compound	Pockels coefficient (experimental) [pm/V]
LiNbO3 (at 780 nm, r33, congruent, as-grown, 298 K)	34
LiNbO3 (at 633 nm, r51, clamped)	28
KH2PO4 (at 633 nm, tetragonal, r63, unclamped)	11
LiNbO3 (at 633 nm, trigonal 3m, r13, unclamped)	9.6
LiNbO3 (at 633 nm, trigonal, r51, unclamped)	32.6
GaAs (r41, wavelength 0.8-10 um)	1.2
ZnSe (at 633 nm, zincblende, r41, clamped)	2
ZnSe (at 633 nm, r41)	2
Ba2NaNb5O15 (at 633 nm, r13, clamped)	7
KH2PO4 (at 546 nm, r41 = r52)	8.77
LiNbO3 (at 630 nm, r13, low frequency)	9.6
CdS (P63mc, greenockite, r33, clamped)	2.4
LiNbO3 (at 633 nm, r33, clamped and unclamped equal, absolute value, congruent, 2 mol% ZrO2)	23.5
CdTe (at 23350 nm, r41, unclamped, magnitude only)	5.5
LiNbO3 (R3c, r33)	30.8
LiNbO3 (r13, clamped)	8
ZnS (at 633 nm, hexagonal (6mm), r13, clamped)	0.9
Tl2Cd2(SO4)3 (at 546 nm, r41, unclamped)	0.37
Ba2NaNb5O15 (r33)	48
LiTaO3 (r33)	27.4
Sr0.6Ba0.4Nb2O6 (tungsten bronze, r42)	30
KH2AsO4 (paraelectric, point group -42m, r63, unclamped)	10.9
Pb0.88La0.12(Zr0.4Ti0.6)0.97O3 (ceramic, effective r_c)	120
ZnSe (at 633 nm, cubic -43m, r41)	2
ZnS (P63mc, at 633 nm, wurtzite, r13, unclamped)	0.92
KH2PO4 (at 546 nm, r63, unclamped, 298 K)	10.3
Ba2NaNb5O15 (r23)	13.5
Bi12SiO20 (at 633 nm, r41, low frequency, unclamped)	5
LiNbO3 (r13 = r23)	10
BaTiO3 (r42, clamped, 298 K)	820
LiTaO3 (at 633 nm, r22, high frequency, clamped)	1
LiTaO3 (at 550 nm, r13, 300 K)	5.7